Reported measurements

Si ((001) face, 1.2e+15 carriers per cm³, n-type, centre of Gaussian distribution of local barrier heights, with Au) was studied experimentally, and its Schottky barrier for electrons equals 0.814 eV.